Values from experiment

Nd0.5Sr0.5MnO3 (partially transforms to antiferromagnetic phases on further cooling) by measurement -> Curie temperature 250 K